MgCl2(H2O)6 (C2/m, at 589 nm, bischofite, least principal value, 298 K) by measurement -> refractive index 1.5
Gd2(MoO4)3 (Pba2, approximate, 3% Nd-doped laser crystal) by measurement -> refractive index 1.8
GaP (at 82.6 nm) by measurement -> refractive index 0.75
PbS (Fm-3m, at 589 nm, galena) by measurement -> refractive index 3.9
KH2AsO4 (tetragonal, in the basal plane) by measurement -> refractive index 1.6
Rb2Cu(SO4)2(H2O)6 (at 718 nm, greatest principal value) by measurement -> refractive index 1.5
SiO2 (amorphous, at 750 nm, fused quartz) by measurement -> refractive index 1.5
CoGa2O4 (at 600 nm, spinel) by measurement -> refractive index 2
CaSO4(H2O)2 (at 589 nm, gypsum) by measurement -> refractive index 1.5
GaP (at 1030 nm) by measurement -> refractive index 3.1
SnTe (at 2000 nm, cubic, 298 K) by measurement -> refractive index 6.5
Si (film, at 1500 nm, indicative, varies with preparation) by measurement -> refractive index 3.6
Co3(AsO4)2(H2O)8 (at 589 nm, middle principal value) by measurement -> refractive index 1.7
CaMgPO4F (at 589 nm, isokite, natural mineral, about 1.6 wt% SrO, middle principal value) by measurement -> refractive index 1.6
SiO2 (amorphous, film, thermal oxide, steam at 50-100 atm, 650 C) by measurement -> refractive index 1.5
LaF3 (at 325 nm, 300 K) by measurement -> refractive index 1.6
MgF2 (at 3800 nm, in the basal plane) by measurement -> refractive index 1.4
NaCl (mid-IR optics) by measurement -> refractive index 1.5
K2Zn(SO4)2(H2O)6 (at 589 nm, Tutton's salt, least principal value) by measurement -> refractive index 1.5
NaCl (Fm-3m, at 2000 nm, rock salt) by measurement -> refractive index 1.5
MgAl2(SO4)4(H2O)22 (at 589 nm, pickeringite, least principal value) by measurement -> refractive index 1.5
CaFe2Si3O9 (at 589 nm, middle principal value) by measurement -> refractive index 1.7
Sb2O3 (film, at 360 nm) by measurement -> refractive index 2.3
Na21Mg(SO4)10Cl3 (at 589 nm, dansite) by measurement -> refractive index 1.5